formula, source, isomer shift [mm/s]
"OsO2 (189Os 69.6 keV transition, relative to 189Ir metal source, for Os)", measured, 0.035
"Mg0.44Fe0.20Ca0.36SiO3 (augite, against metallic iron, Fe2+ at M1 site, heated at 1000 C, for Fe, 77 K)", measured, 1.3
"FeSiO3 (Pbca, orthoferrosilite, M2 site, relative to alpha-Fe, for Fe, 298 K)", measured, 1.1
"Yb (170Yb, relative to YbAl2, for Yb)", measured, -0.02